Values from experiment

- Ir (83 to 273 K): linear thermal expansion coefficient (lab-measured) 5.63 10⁻⁶/K
- Hf2PbC (polycrystal, 211 MAX phase): linear thermal expansion coefficient (lab-measured) 8.3 10⁻⁶/K
- ZrSiO4 (ceramic, zircon, approximate mean value, 298 to 1673 K): linear thermal expansion coefficient (lab-measured) 4.1 10⁻⁶/K
- ZrV2O7 (ceramic, mean above 426 K): linear thermal expansion coefficient (lab-measured) -4.61 10⁻⁶/K
- LiH (polycrystal, mean, pressed rods, 300 to 533 K): linear thermal expansion coefficient (lab-measured) 41.9 10⁻⁶/K
- Eu (averaged over directions, 400 K): linear thermal expansion coefficient (lab-measured) 25.7 10⁻⁶/K
- NiO (473 K): linear thermal expansion coefficient (lab-measured) 13 10⁻⁶/K
- Si (300 K): linear thermal expansion coefficient (lab-measured) 2.57 10⁻⁶/K
- Mg (hexagonal): linear thermal expansion coefficient (lab-measured) 27.1 10⁻⁶/K
- In (tetragonal, along c, 293 K): linear thermal expansion coefficient (lab-measured) -10 10⁻⁶/K
- Ag2Al (powder, along c, 700 K): linear thermal expansion coefficient (lab-measured) 16 10⁻⁶/K
- TiB2 (ceramic, commercial ceramic, density 4.3 g/cm3): linear thermal expansion coefficient (lab-measured) 7.6 10⁻⁶/K
- GaAs (800 K): linear thermal expansion coefficient (lab-measured) 7.4 10⁻⁶/K
- Yb0.1Y0.9Al3(BO3)4 (in the basal plane, 298 to 573 K): linear thermal expansion coefficient (lab-measured) 1.2 10⁻⁶/K
- AlN (along c, 293 to 673 K): linear thermal expansion coefficient (lab-measured) 4.65 10⁻⁶/K
- Al (293 to 373 K): linear thermal expansion coefficient (lab-measured) 23.38 10⁻⁶/K